formula	density (measured) [g/cm³]
Zn5(CO3)2(OH)6 (hydrozincite)	4
Pu3Tl (Pm-3m, AuCu3 type, from X-ray cell)	14.5
Be2PO4OH(H2O)4 (moraesite)	1.806
SbF3 (printed as specific gravity)	4.38
Pb5Sb4S11 (boulangerite)	5.98
Pb0.94La0.06(Zr0.65Ti0.35)0.985O3 (ceramic, PLZT 6/65/35)	7.86
Mn0.25Ti0.66O (Fd-3m, spinel type, pycnometric, includes lattice vacancies)	4.72
VF2 (P42/mnm, rutile, 293 K)	3.96
ZnCr2O4 (298 K)	5.29
RbCeSiS4 (orthorhombic, calculated from X-ray cell)	3.434
Tb2O3 (bcc)	7.81
MgAl2O4 (Fd-3m, spinel)	3.62
PbTe (cubic, given as specific gravity)	8.16
Fe2O3 (hematite, 298 K)	5.254
Na6P6O18 (relative density; glassy or granular commercial sodium hexametaphosphate, 293 K)	2.484
Fe2TiO5 (pseudobrookite, approximate, natural mineral)	4.39